Take the energy gap of thallium vanadium sulfide to be around 1.8 eV. For Tl2Ge2S5, the energy gap is around 2.6 eV.